Reported measurements

- Tl (β): heat of fusion (lab-measured) 4.1 kJ/mol
- HBr (solid): heat of fusion (lab-measured) 2.406 kJ/mol
- CoS: heat of fusion (lab-measured) 30 kJ/mol
- HgCl2 (Pnma): heat of fusion (lab-measured) 19.45 kJ/mol
- AlCl3: heat of fusion (lab-measured) 35.5 kJ/mol
- GeS2: heat of fusion (lab-measured) 16.3 kJ/mol
- PbF2 (cubic): heat of fusion (lab-measured) 11.92 kJ/mol
- LiNO2: heat of fusion (lab-measured) 9.2 kJ/mol